Measured properties

[measured] Fe0.705Co0.29Mn0.005 (well-annealed alloy, provisional values, 800 K): linear thermal expansion coefficient = 12.9 10⁻⁶/K